{"formula": "TiS2", "source": "lab-measured", "unit cell": "c = 5.67 Å"}
{"formula": "NpN (Fm-3m, NaCl type)", "source": "lab-measured", "unit cell": "a = 4.887 Å"}
{"formula": "Yb1.708Ni21B6 (Fm-3m, 298 K)", "source": "lab-measured", "unit cell": "a = 10.618 Å"}
{"formula": "AgBr", "source": "lab-measured", "unit cell": "a = 5.774 Å"}